| composition | refractive index, measured |
|---|---|
| K2SO4 (at 589 nm, arcanite, synthetic, least principal value) | 1.4935 |
| Cd(OH)2 (at 589 nm, in the basal plane) | 1.802 |
| Na2Mg3Fe2Si8O22(OH)2 (C2/m, at 589 nm, magnesioriebeckite, middle principal value) | 1.671 |
| Na3AlF6 (film, visible region, approximate) | 1.35 |
| MoO3 (film, at 700 nm, CVD on Si at 200 °C, effective value) | 1.97 |
| ZrO2 (film, at 550 nm, listed for 30 C, probably substrate temperature) | 1.97 |
| Ca(UO2)2(VO4)2(H2O)9 (at 589 nm, tyuyamunite, greatest principal value) | 1.895 |
| Pd (film, at 435.8 nm, evaporated) | 1.8 |
| Ca5Si6O16(OH)2 (at 589 nm, 9 Å tobermorite (riversideite), orthorhombic, greatest principal value) | 1.605 |
| HgS (at 671 nm, vermilion (hexagonal), artificial, in the basal plane) | 2.81 |
| K2S2O8 (at 589 nm, least principal value) | 1.461 |
| BeI2 (at 589 nm, orthorhombic, middle principal value) | 1.954 |